Experimental results

- Pr2Co11Fe6: Curie temperature (measured) 1099 K
- EuO (film, epitaxial on MgO(001)): Curie temperature (measured) 69 K